Researchers measured CdSe2 (Pa-3, pyrite type, high-pressure phase) and found that its unit cell is a = 6.615 Å. Researchers measured Cr3O (cubic) and found that its unit cell is a = 4.544 Å. Researchers measured Te6O11Br2 and found that its unit cell is a = 6.88 Å, b = 11.816 Å, c = 15.823 Å. Researchers measured SmAl12O18N (hexagonal) and found that its unit cell is c = 22 Å. Researchers measured B (R-3m, β-rhombohedral, hexagonal axes) and found that its unit cell is a = 10.96 Å. When Pu (γ (orthorhombic), 508 K) is measured, the unit cell is a = 3.159 Å, b = 5.768 Å, c = 10.162 Å. When CdMoTeO6 (tetragonal) is measured, the unit cell is a = 5.284 Å. When Sc2S3 (Sc2S3 type, orthorhombic, 298 K) is measured, the unit cell is a = 10.41 Å, b = 7.38 Å, c = 22.05 Å. When Fe1.96Ti0.48Zn0.01Mn0.02Al0.04O4 (titanomaghemite, fully oxidized, cation-deficient) is measured, the unit cell is a = 8.348 Å. Researchers measured MgB4O7 (orthorhombic) and found that its unit cell is a = 8.596 Å, b = 13.729 Å, c = 7.956 Å. Researchers measured LaBe13 (Fm-3c, NaZn13 type) and found that its unit cell is a = 10.44 Å. When Ba(ClO3)2(H2O) (monoclinic) is measured, the unit cell is a = 8.86 Å, b = 7.8 Å, c = 9.35 Å. When Co(NH3)6I3 (Fm-3m, (NH4)3AlF6 type) is measured, the unit cell is a = 10.88 Å. Researchers measured BaTiSe3 (P63/mmc, 2H-BaNiO3 type) and found that its unit cell is a = 7.054 Å, c = 6.033 Å. Researchers measured Zn0.96Ni0.01Co0.03O (P63mc, powder, wurtzite, calcined at 1100 C) and found that its unit cell is c = 5.198 Å. Researchers measured K2Ag2GeSe4 (orthorhombic) and found that its unit cell is a = 6.613 Å, b = 13.776 Å, c = 21.822 Å.